Reported measurements

## KHCO3 (specific gravity)
Lab-measured results
density: 2.17 g/cm³

## Se (gray, hexagonal)
Lab-measured results
density: 4.79 g/cm³

## Pa (I4/mmm, α body-centered tetragonal, 298 K)
Lab-measured results
density: 15.37 g/cm³

## HIO3 (P212121)
Lab-measured results
density: 4.65 g/cm³

## TiO2 (tetragonal, colourless tetragonal form)
Lab-measured results
density: 4.26 g/cm³

## FeWO4 (ferberite, natural mineral)
Lab-measured results
density: 7.5 g/cm³

## Ba4GeAs4 (P-43n)
Lab-measured results
density: 5.04 g/cm³

## Na2B4O7(H2O)10 (borax, given as specific gravity)
Lab-measured results
density: 1.7 g/cm³

## PtGeSe (orthorhombic, X-ray density)
Lab-measured results
density: 10.52 g/cm³

## CdTm2S4 (Fd-3m, spinel)
Lab-measured results
density: 5.64 g/cm³

## Al2O3 (fibre, 250 um diameter)
Lab-measured results
density: 4 g/cm³

## ZrP2O7
Lab-measured results
density: 3.195 g/cm³

## Ti3O5 (β)
Lab-measured results
density: 4.29 g/cm³

## ZnAl2S4 (Fd-3m, spinel, calculated from lattice parameter)
Lab-measured results
density: 3.29 g/cm³

## Pd0.4725Cu0.5275 (composition converted from weight percent)
Lab-measured results
density: 10.6 g/cm³

## CaSO4 (P31c, α-anhydrite (high-temperature form), high-temperature form, stable above about 1200 C)
Lab-measured results
density: 2.55 g/cm³

## VB2
Lab-measured results
density: 5.062 g/cm³

## Pt3Si
Lab-measured results
density: 17.549 g/cm³

## NaSi2O3(OH)3(H2O) (makatite)
Lab-measured results
density: 2.07 g/cm³

## Co (293 K)
Lab-measured results
density: 8.72 g/cm³

## Si(CNS)4 (293 K)
Lab-measured results
density: 1.409 g/cm³

## AgInTe2 (I-42d, chalcopyrite)
Lab-measured results
density: 6.08 g/cm³

## SrY2S4 (I-43d, Th3P4 type)
Lab-measured results
density: 4.25 g/cm³

## P (white)
Lab-measured results
density: 1.81 g/cm³